Values from experiment

Experiment gives AlPO4 (at 2600 nm, along c) a refractive index of 1.5006.

Experiments find that CaCu3Ti4O12 (film, at 532 nm) has a refractive index of 2.85.

Experiments find that LiNbO3 (at 420 nm, grown from stoichiometric melt, Li/Nb about 1.0, in the basal plane, 293 K) has a refractive index of 2.4089.

Experiments find that Na2SO4 (Fddd, at 589 nm, thenardite, greatest principal value) has a refractive index of 1.485.

Experiment gives Yb2SiO4 (at 589 nm, least principal value) a refractive index of 1.78.

Experiments find that KAl3Si3O10(OH)2 (at 589 nm, muscovite, middle principal value, 293 K) has a refractive index of 1.5936.

Experiment gives Fe(ClO4)2(H2O)6 (at 589 nm, least principal value) a refractive index of 1.478.

Experiment gives ThB2O5 (at 589 nm, middle principal value) a refractive index of 1.75.

Experiment gives LiAlSi2O6 (C2/c, at 589 nm, spodumene, natural crystal, middle principal value) a refractive index of 1.666.

Experiment gives Ge (Fd-3m, diamond, 298 K) a refractive index of 4.02.

Experiments find that CaFeSi2O6 (at 589 nm, hedenbergite, average for natural mineral, middle principal value) has a refractive index of 1.739.

Experiments find that Si (infrared optical material) has a refractive index of 3.45.

Experiments find that CuGaSe2 (at 10000 nm, in the basal plane) has a refractive index of 2.6974.

Experiment gives SiO2 (at 589 nm, low quartz, along c) a refractive index of 1.5534.

Experiments find that KAlSi3O8 (at 589 nm, microcline (amazonite), least principal value) has a refractive index of 1.522.

Experiments find that Y4Cu(CO3)4Cl(OH)5(H2O)2 (at 589 nm, decrespignyite-(Y), natural mineral, part of Y replaced by heavy rare earths, greatest principal value) has a refractive index of 1.638.